Laboratory data

| formula | density [kg/m³], experimental |
|---|---|
| ZrFe2 (Fd-3m, polycrystal, C15 Laves, theoretical density from lattice constant) | 7610 |
| PbTe (298 K) | 8160 |
| Co (298 K) | 8900 |
| GaAs (zincblende, 298 K) | 5320 |
| Al (873 K) | 2580 |
| Nb (1000 K) | 8430 |
| Cu0.581Ni0.419 (293.15 K) | 8800 |
| HfSi2 | 8030 |
| Zn (at STP) | 7000 |
| Pb (298 K) | 11300 |
| Sc (polycrystal, 1000 K) | 2930 |
| N (solid, 21 K) | 1030 |
| Cu0.7Zn0.3 | 8500 |
| H2 (β, hexagonal) | 89 |
| B (rhombohedral) | 2470 |
| Li2ZrO3 (theoretical density, 298 K) | 4150 |
| P (white (P4), 295 K) | 1820 |
| Cd (hcp, 299 K) | 8640 |
| Sc (273 K) | 2990 |
| Mg (approximate value) | 1700 |
| Si3N4 (ceramic, hot-pressed NC-132, with sintering additive, uncorroded) | 3200 |
| LiNO3(H2O)3 | 1550 |
| La2O2S | 5730 |
| Fe2TiO5 (Cmcm, pseudobrookite) | 4390 |
| Sm2O3 | 7620 |
| Fe (pure, 293 K) | 7900 |